Measured properties

formula & method & superconducting temperature [K] \\
\hline
Ag0.67Al0.33 & experiment & 0.13 \\
Tl & experiment & 2.392 \\
Hg (solid) & experiment & 4.12 \\
LaFe0.95Zn0.05AsO0.9F0.1 (resistive midpoint, nominal composition) & experiment & 25.4 \\